Measured properties

According to lab measurements, SnO2 (298 K) has a heat capacity of 13.53 cal/(mol K). In the laboratory, Al2(SO4)3(H2O)18 (mean over the range, 288 to 325 K) shows a heat capacity of 235 cal/(mol K). According to lab measurements, Eu (bcc, 298 K) has a heat capacity of 6.61 cal/(mol K). In the laboratory, Na2B4O7(H2O)10 (crystalline, mean over temperature range, 292 to 323 K) shows a heat capacity of 147 cal/(mol K). According to lab measurements, K3AlF6 (298 K) has a heat capacity of 52.84 cal/(mol K). In the laboratory, Tl2O (298.15 K) shows a heat capacity of 18.85 cal/(mol K). According to lab measurements, Be3N2 (α, cubic, 298 K) has a heat capacity of 15.38 cal/(mol K). According to lab measurements, Sr(NO3)2 (290 to 320 K) has a heat capacity of 38.3 cal/(mol K).